Laboratory data

## SbSBr (ferroelectric phase II, approximate)
Measured results
spontaneous polarisation: 7.5 μC/cm²

## PbTiO3 (P4mm, tetragonal perovskite, remanent polarisation, along [001])
Measured results
spontaneous polarisation: 75 μC/cm²

## K0.95Li0.05Ta0.40Nb0.60O3 (poled crystal, along [001], 298 K)
Measured results
spontaneous polarisation: 4 μC/cm²

## (NH4)2BeF4 (along [010])
Measured results
spontaneous polarisation: 0.22 μC/cm²